Laboratory data

Experiments find that Sr4KLiNb10O30 (tetragonal, 293 K) has an elastic constant C11 of 244 GPa.
Experiment gives Ge (Fd-3m, diamond, 300 K) an elastic constant C11 of 126 GPa.
Experiment gives H2O (ice, adiabatic, artificial ice, corrected to -16 C, 257 K) an elastic constant C11 of 13.85 GPa.
Experiment gives NaBrO3 (298 K) an elastic constant C11 of 57.32 GPa.
Experiments find that Y3Ga5O12 (Ia-3d, garnet) has an elastic constant C11 of 290 GPa.
Experiments find that SiC (P63mc, 6H, 300 K) has an elastic constant C11 of 501 GPa.
Experiment gives TiC (cubic, 298 K) an elastic constant C11 of 513 GPa.
Experiment gives Al2La an elastic constant C11 of 144 GPa.
Experiments find that NaI (Fm-3m, NaCl structure, adiabatic, 4.2 K) has an elastic constant C11 of 37.61 GPa.
Experiments find that Y3Fe5O12 (Ia-3d, garnet) has an elastic constant C11 of 268.5 GPa.
Experiment gives W (cubic, adiabatic, 298 K) an elastic constant C11 of 523 GPa.
Experiment gives Mg0.44Fe0.56O (magnesiowustite) an elastic constant C11 of 244 GPa.